Laboratory data

[experimental] LiBO2: density = 2.18 g/cm³
[experimental] Cu2Cd0.5Mn0.5GeSe4 (wurtz-stannite, calculated from X-ray cell): density = 5.52 g/cm³